Laboratory data

| formula | formation enthalpy [kJ/mol], measured |
|---|---|
| SrCl2 (cubic, 298 K) | -828.9 |
| Fe2O3 (298 K) | -823.4 |
| Fe4N (298 K) | -12 |
| KClO3 (monoclinic) | -399 |
| MoS2 (298 K) | -276.01 |
| OsO4 (298 K) | -393.9 |
| KHSO4 (298.15 K) | -1158 |
| HfN (298 K) | -369.3 |
| Ga4S5 (298 K) | -985.75 |
| MgCl2(H2O)4 (298 K) | -1898.1 |
| C (diamond, relative to graphite, 298.15 K) | 1.9 |
| IBr (orthorhombic) | -10 |
| B2O3 (amorphous, 298 K) | -1245.2 |
| AlI3 (hexagonal, 298 K) | -309.2 |
| MnO2 (amorphous, precipitated, 298.15 K) | -502.5 |
| MgF2 (298 K) | -1127.7 |